As measured, W (polycrystal, effective value, pure W lamp cathode in Hg discharge, diffuse arc attachment, about 3000 K) is found to have a work function of 4.52 eV.
La (W0 in W = W0 + alpha T, extrapolated to 0 K) was studied experimentally, and its work function equals 3.3 eV.
As measured, Mo (approximate mid-value of reported values) is found to have a work function of 4.3 eV.
As measured, K (Im-3m, bcc) is found to have a work function of 2.22 eV.
As measured, Cs (approximate) is found to have a work function of 1.94 eV.
Fe (γ, relatively uncertain) was studied experimentally, and its work function equals 4.68 eV.
As measured, Os ((0001) face, clean surface) is found to have a work function of 5.6 eV.
As measured, Re (before oxidation or carburisation) is found to have a work function of 5.4 eV.